{"formula": "Ga0.471In0.529P (film, direct, ordered regions (partial CuPt-type ordering), low excitation density, photoluminescence)", "source": "experimental", "band gap [eV]": 1.9}
{"formula": "SiC (P63mc, 6H, indirect, approximate, 223 K)", "source": "experimental", "band gap [eV]": 3.0}
{"formula": "GaSb (extrapolated to 0 K from quadratic temperature dependence, 0 K)", "source": "experimental", "band gap [eV]": 0.8}
{"formula": "CdTe (F-43m, zincblende, direct, 298 K)", "source": "experimental", "band gap [eV]": 1.5}
{"formula": "P (Cmce, A17)", "source": "experimental", "band gap [eV]": 0.3}
{"formula": "GaSb (direct, approximate value)", "source": "experimental", "band gap [eV]": 0.8}
{"formula": "Si (low-temperature limit of experimental data, 0 K)", "source": "experimental", "band gap [eV]": 1.2}
{"formula": "ZnSe (direct; zincblende and wurtzite not distinguished, 300 K)", "source": "experimental", "band gap [eV]": 2.7}